[measured] Na2CO3(H2O)7 (Pbca, at 589 nm, least principal value): refractive index = 1.4
[measured] CsCl (Pm-3m, at 589 nm, B2): refractive index = 1.6
[measured] Ca2SiO4 (Pnma, at 589 nm, γ (olivine type), middle principal value): refractive index = 1.6
[measured] K2Cd(CN)4 (Fd-3m): refractive index = 1.4
[measured] Be3Al2Si6O18 (P6/mcc, at 589 nm, beryl, natural emerald (Brumado, Brazil), Cr-bearing, in the basal plane): refractive index = 1.6
[measured] Tb2O3 (least principal value): refractive index = 2
[measured] Ba0.7Sr0.3TiO3 (film, at 600 nm, sputtered on Corning glass substrate): refractive index = 2.4
[measured] CsBr (at 1000 nm, cubic): refractive index = 1.7
[measured] CdS (at 2000 nm): refractive index = 2.3
[measured] GaAs (at 1550 nm): refractive index = 3.4
[measured] BaF2 (at 589 nm, cation coordination 8, mean if anisotropic): refractive index = 1.5
[measured] LiAlSi2O6(H2O) (at 589 nm, bikitaite, middle principal value): refractive index = 1.5